Values from experiment

Ca (300 K) by measurement -> thermal conductivity 180 W/(m K)
ZrO2 (ceramic, 1200 K) by measurement -> thermal conductivity 2.17 W/(m K)
Cu (293 K) by measurement -> thermal conductivity 399 W/(m K)
Ag (99.9% Ag, 298 K) by measurement -> thermal conductivity 411 W/(m K)
H2O (ice) by measurement -> thermal conductivity 2.13 W/(m K)
Zr (polycrystal, 573.2 K) by measurement -> thermal conductivity 21 W/(m K)
Al2O3 (R-3c, sapphire, along c, 298 K) by measurement -> thermal conductivity 36.8 W/(m K)
Ir (1100 K) by measurement -> thermal conductivity 126.4 W/(m K)
KCl (from a melt, 83 K) by measurement -> thermal conductivity 40.2 W/(m K)
LiH (in helium, 624 K) by measurement -> thermal conductivity 4.72 W/(m K)
NaCl (polycrystal, rock salt, natural mineral, pressed at 8000 atm, 273 K) by measurement -> thermal conductivity 6.3 W/(m K)
Pt (fcc) by measurement -> thermal conductivity 73.4 W/(m K)